As measured, Pt0.1Fe0.9 (195Pt 99 keV transition, relative to Pt metal, for Pt, 4.2 K) is found to have an isomer shift of -1.52 mm/s.

As measured, AgI (relative to ZnTe, 129I centre shift, for I) is found to have an isomer shift of -0.22 mm/s.

Fe3O4 (Fd-3m, film, spinel, against alpha-Fe at RT; A-site Fe3+, surface layers of 100 nm film, for Fe) was studied experimentally, and its isomer shift equals 0.26 mm/s.

Fe2O3 (R-3c, powder, hematite, relative to alpha-Fe at room temperature; natural hematite in red ochre, fraction without Morin transition, for Fe, 80 K) was studied experimentally, and its isomer shift equals 0.47 mm/s.

As measured, Fe4N (film, γ', relative to pure iron; 21.9 T sextet, for Fe, 298 K) is found to have an isomer shift of 0.3 mm/s.

As measured, NbH0.40 (β, orthorhombic, relative to α-Fe; dilute Fe probe in hydride component of Nb-Fe-H alloy, for Fe, 298 K) is found to have an isomer shift of 0.186 mm/s.

Li0.5Mg0.2Cr1.25Fe1.117O4 (ceramic, spinel, against alpha-Fe, tetrahedral A site, for Fe, 77 K) was studied experimentally, and its isomer shift equals 0.42 mm/s.

CsI (relative to BaAl4, converted from 133Ba/CaF2 reference via CsCl, for Cs, 4.2 K) was studied experimentally, and its isomer shift equals -0.239 mm/s.

As measured, Cs2(AuCl2)(AuBr4) (powder, Au(I) site; reference stated as -1.276 mm/s shift relative to alpha-Fe, for Au, 16 K) is found to have an isomer shift of 0.47 mm/s.

Ba0.3Nd0.7CoO3 (pseudocubic, low-energy line, 57Co-doped sample as source, against 310 stainless steel, for Fe, 110 K) was studied experimentally, and its isomer shift equals 0.29 mm/s.

As measured, FeN0.111 (Fm-3m, austenite, vs alpha-Fe at room temperature; Fe with N only in second shell (ordered-model fit), for Fe) is found to have an isomer shift of 0.06 mm/s.

Pt0.3Cu0.7 (195Pt 99 keV transition, relative to Pt metal, for Pt, 4.2 K) was studied experimentally, and its isomer shift equals -0.72 mm/s.

As measured, Cr0.3Co0.2Zn0.5Fe2O4 (Fd-3m, spinel, against metallic iron, tetrahedral A site, for Fe, 298 K) is found to have an isomer shift of 0.157 mm/s.

Fe2(PO4)O (α, Fe(III) site, relative to α-iron, for Fe, 100 K) was studied experimentally, and its isomer shift equals 0.528 mm/s.

Re (dilute 181Ta impurity in host metal (181W source), relative to Ta metal absorber, for Ta, 298 K) was studied experimentally, and its isomer shift equals -14 mm/s.

As measured, TeBr4 (relative to 125I/Cu source, for Te, 80 K) is found to have an isomer shift of 1.1 mm/s.

As measured, ZnFe2O4 (Fd-3m, normal spinel, relative to sodium nitroprusside, Fe3+ on B sites, for Fe) is found to have an isomer shift of 0.63 mm/s.

As measured, CsSnBr3 (perovskite, relative to BaSnO3, 119Sn-enriched, for Sn, 418 K) is found to have an isomer shift of 4.23 mm/s.

FeNb0.5W0.5O4 (intermediate-valence Fe doublet, relative to Rh matrix, for Fe, 300 K) was studied experimentally, and its isomer shift equals 0.49 mm/s.

FeFe(CN)6 (high-spin Fe3+ site, relative to iron metal at room temperature, for Fe, 77 K) was studied experimentally, and its isomer shift equals 0.5 mm/s.

As measured, FePO4(H2O)2 (phosphosiderite, Fe3+, doublet of 41% area, relative to room-temperature alpha-Fe, for Fe) is found to have an isomer shift of 0.43 mm/s.

KRuO4 (relative to Ru metal, for Ru, 4.2 K) was studied experimentally, and its isomer shift equals 0.82 mm/s.

As measured, FeOOH (Pnma, goethite, against metallic Fe, very high crystallinity, for Fe, 80 K) is found to have an isomer shift of 0.48 mm/s.

Sn2S3 (ottemannite, against SnO2; octahedral Sn4+, for Sn, 298 K) was studied experimentally, and its isomer shift equals 1.1 mm/s.